composition & method & bulk modulus [GPa] \\
\hline
W (bcc) & experiment & 323 \\
Mg0.75Fe0.25Al2O4 (Fd-3m, spinel, adiabatic) & experiment & 198.7 \\
CaO (isothermal, 900 K) & experiment & 98.4 \\
MgSiO3 (powder, tetragonal garnet, K' assumed 4) & experiment & 161 \\
Pb3(PO4)2 (trigonal high-pressure phase, fit to data at 1.8-6 GPa, extrapolated to zero pressure, 298 K) & experiment & 43.93 \\
CaSiO3 (perovskite, isothermal, 298 K) & experiment & 232 \\
Zr (isothermal, 500 K) & experiment & 92.6 \\
NbIr (P4/mmm, CuAu type) & experiment & 301 \\
Mg3Al2Si3O12 (Ia-3d, powder, pyrope, Birch fit with B' fixed at 5, 298 K) & experiment & 165 \\
W (from single-crystal elastic constants, 773 K) & experiment & 302.1 \\
NaCl (Fm-3m, rock salt, isothermal, converted from adiabatic, 298 K) & experiment & 23.9 \\
CaCO3 (calcite III, high-pressure phase, extrapolated to zero pressure) & experiment & 84 \\